compound	diffusion prefactor D0 (measured) [cm²/s]
Si (low dopant concentration, below 1e18 cm-3, for As)	22.9
Al (for Zn, 600 to 648 K)	1.4
NiO (oxygen pressure 0.01 atm, for Fe, 1334 to 1514 K)	1.6e-08
Sb (rhombohedral, self-diffusion, for Sb, along c)	56
Ti (Im-3m, β (bcc), low-temperature range of non-Arrhenius data, for Nb, 1173 to 1523 K)	0.0012
Cu (for H, 703 to 913 K)	0.0115
Si (for S)	0.047
Be (chemical diffusion, dilute solute, for Fe, 1073 to 1373 K)	1
Ag (for Fe, 991 to 1201 K)	2.42
Au (vacancy-assisted, for Au, 1073 K)	0.1
Zn (for Zn, 513 to 691 K)	0.18
CsBr (for Xe, 530 to 850 K)	100
Cr0.049Ni0.951 (polycrystal, for Ni, 1223 to 1523 K)	0.15
Si (intrinsic, substitutional dopant, for P)	3.85
Si (low dopant concentration, below 1e18 cm-3, for In)	0.79
Ni75.9Al24.1 (Pm-3m, L1_2, for Ti)	8600